Experiment gives CuF2 a heat of fusion of 55 kJ/mol. Experiments find that CuO (monoclinic) has a heat of fusion of 56 kJ/mol. Experiments find that LaI3 has a heat of fusion of 56 kJ/mol. Experiment gives Hg (solid) a heat of fusion of 2.3 kJ/mol. Experiment gives Ni (Fm-3m, fcc) a heat of fusion of 18 kJ/mol. Experiments find that PdCl2 has a heat of fusion of 21 kJ/mol. Experiment gives CdF2 (cubic) a heat of fusion of 23 kJ/mol. Experiments find that K2Cr2O7 has a heat of fusion of 36 kJ/mol. Experiment gives Kr (solid) a heat of fusion of 1.6 kJ/mol. Experiment gives Sc2O3 a heat of fusion of 131 kJ/mol. Experiment gives H2O (ice) a heat of fusion of 6 kJ/mol. Experiment gives InSb (F-43m, zincblende) a heat of fusion of 52 kJ/mol. Experiment gives La a heat of fusion of 6.3 kJ/mol. Experiment gives V2O5 a heat of fusion of 61 kJ/mol. Experiments find that KHF2 has a heat of fusion of 6.6 kJ/mol. Experiment gives Li4SiO4 a heat of fusion of 31 kJ/mol.